Laboratory data

composition	unit cell (experimental)
CeRh4Sb8Sn4 (Im-3, filled skutterudite)	a = 9.27 Å
Cu2MnGeS4 (orthorhombic)	c = 6.24 Å
Mg0.42Mn1.74Al0.84O4 (spinel, solid solution at the cubic-tetragonal composition boundary, 298 K)	a = 8.32 Å
GdCa4O(BO3)3	c = 3.56 Å
Tl2Ge2S5 (monoclinic)	a = 15 Å
Li6PS5Cl (F-43m, powder, argyrodite)	a = 9.86 Å
PtO (P42/mmc, PtS type)	a = 3.05 Å, c = 5.35 Å
Ge0.9988Sn0.0012	a = 5.66 Å
TiSi2 (C49, ZrSi2 type)	a = 3.62 Å, b = 13.76 Å, c = 3.61 Å
MnS (P63mc, wurtzite, red form)	a = 3.98 Å, c = 6.43 Å
Ti2O3 (α)	c = 13.61 Å
Co2.86Fe0.14Sn2S2 (trigonal)	a = 5.37 Å, c = 13.19 Å
MgZn2 (β2', hexagonal, semicoherent disc precipitate in Mg-Zn alloy)	a = 5.2 Å, c = 8.48 Å
Si (P63/mmc, δ-Si, α-La type, metastable, decompressed from β-Si)	a = 3.8 Å, c = 6.28 Å
MgTiO3 (R-3, powder, geikielite, after cooling from 890 C, 298 K)	a = 5.05 Å, c = 13.9 Å
Ti4C2S2 (hexagonal)	a = 3.21 Å, c = 11.2 Å
Sb2O4 (cervantite, orthorhombic)	a = 5.42 Å, b = 11.76 Å, c = 4.8 Å
Sr2P4O8S4(H2O)10	a = 8.11 Å, b = 8.63 Å, c = 8.86 Å
SiC (α, 300 K)	a = 3.09 Å, c = 15.1 Å
CeC2 (I4/mmm, CaC2 type, 5 K)	a = 3.88 Å, c = 6.48 Å
RbCrF4 (low-temperature, TlAlF4-related)	a = 7.44 Å, c = 6.44 Å
NaYb3GeS7 (hexagonal)	a = 9.54 Å, c = 5.88 Å
Li0.9723Al0.0195Fe0.9846PO4 (powder, olivine, Al-doped, trace Cr, Mg and Ni, carbon-coated)	a = 10.31 Å, b = 6.01 Å, c = 4.69 Å
Ca2In(PO4)(HPO4)2(H2O)	a = 7.57 Å, b = 15.84 Å, c = 9.31 Å